Measured properties

formula, source, cohesive energy [eV per atom]
SnBr2, experimental, 2.7
CuInTe2 (heat of atomization), experimental, 2.8
"Li (Im-3m, bcc)", experimental, 1.7
Al, experimental, 3.3